- GaAs (F-43m, 3.7e+06 carriers per cm³, zincblende, undoped semi-insulating, from mixed conduction analysis, Hall, 298 K): electron mobility (experimental) 3970 cm²/(V s)
- GaAs (F-43m, 1e+17 carriers per cm³, zincblende, approximate, doping about 1e17 cm-3, 77 K): electron mobility (experimental) 5200 cm²/(V s)
- InP (300 K): electron mobility (experimental) 4400 cm²/(V s)
- ZnO (film, 2.5e+20 carriers per cm³, n-type, as-deposited, undoped, Hall): electron mobility (experimental) 9.43 cm²/(V s)
- Ga2O3 (film, β, Si-doped 9.5e17 cm-3, homoepitaxial film on (001), Hall, 298 K): electron mobility (experimental) 42 cm²/(V s)
- GaN (film, 6.8e+16 carriers per cm³, n-type, unintentionally doped, 40 um thick HVPE film, Hall, 130 K): electron mobility (experimental) 1784 cm²/(V s)
- AlSb (guide value, pure material, 300 K): electron mobility (experimental) 300 cm²/(V s)
- InSb (intrinsic, Hall constant -380 cm3/As, 298 K): electron mobility (experimental) 78000 cm²/(V s)
- BaTiO3 (ceramic, Hall, 298 K): electron mobility (experimental) 0.5 cm²/(V s)
- CdTe (impurity concentration 1e14 cm-3, 300 K): electron mobility (experimental) 1000 cm²/(V s)
- ZnO (film, 3e+20 carriers per cm³, Al-doped, RF sputtered from ceramic target with 0.5-1.0 wt% Al2O3, before etching): electron mobility (experimental) 40 cm²/(V s)
- Si (Fd-3m, diamond, 300 K): electron mobility (experimental) 1550 cm²/(V s)
- GaSe (P63/mmc, hexagonal, along c): electron mobility (experimental) 80 cm²/(V s)
- InSb (n-type, compensated, ND-NA = 9.8e13 cm-3, 30 K): electron mobility (experimental) 330000 cm²/(V s)
- Bi2(Te0.93Se0.07)3 (5.9e+19 carriers per cm³, n-type, zone-melted then hot-deformed twice, high dislocation density, 300 K): electron mobility (experimental) 133 cm²/(V s)
- Cd0.91In0.09Cr2Se4 (Fd-3m, spinel, n-type, In-doped, Hall, 300 K): electron mobility (experimental) 65 cm²/(V s)